- KH2PO4 (unclamped, along c): static permittivity (experimental) 21